As measured, KFe(SO4)2(H2O)2 (krausite) is found to have a unit cell of a = 7.92 Å, b = 5.15 Å, c = 9.01 Å.

As measured, MoS2 (hexagonal) is found to have a unit cell of a = 3.16 Å, c = 12.3 Å.